Values from experiment

compound	magnetic order (lab-measured)
CrSBr (bulk; ferromagnetic layers coupled antiferromagnetically)	antiferromagnetic
FeBO3 (canted, weak ferromagnetism)	antiferromagnetic